TiO2 (film, anatase) was studied experimentally, and its band gap equals 3.1 eV.
As measured, GaSe (film, electrodeposited) is found to have a band gap of 2.0 eV.
ZnO (1.6 K) was studied experimentally, and its band gap equals 3.4 eV.
EuSe (Fm-3m, NaCl structure, 4f7 to 4f6(5d6s) gap) was studied experimentally, and its band gap equals 1.8 eV.